Laboratory data

As measured, S (monoclinic) is found to have a standard entropy of 7.74 cal/(mol K). Zn (298 K) was studied experimentally, and its standard entropy equals 9.8 cal/(mol K).